- BaSO4 (at 589 nm, barite, single listed value): refractive index (lab-measured) 1.6
- CuGaSe2 (I-42d, at 2000 nm, chalcopyrite, in the basal plane): refractive index (lab-measured) 2.7
- LiTaO3 (at 633 nm, along c): refractive index (lab-measured) 2.2
- H2O (at 589.3 nm, ice, hexagonal, along c, 268.65 to 272.15 K): refractive index (lab-measured) 1.3
- S (at 589 nm, orthorhombic sulfur, middle principal value): refractive index (lab-measured) 2
- TiO2 (at 589 nm, rutile, in the basal plane): refractive index (lab-measured) 2.6
- BeAl2O4 (at 589 nm, chrysoberyl, greatest principal value): refractive index (lab-measured) 1.8
- Ca4Si2O7F2 (at 589 nm, cuspidine, middle principal value): refractive index (lab-measured) 1.6
- Ca6Fe2(SO4)2.4(B(OH)4)1.2(OH)12(H2O)25 (P31c, at 589 nm, sturmanite, in the basal plane): refractive index (lab-measured) 1.5
- KMgCl3(H2O)6 (at 589 nm, middle principal value): refractive index (lab-measured) 1.5
- SiO2 (at 589 nm, cristobalite (low, tetragonal), along c): refractive index (lab-measured) 1.5
- MnF2 (P42/mnm, rutile): refractive index (lab-measured) 1.5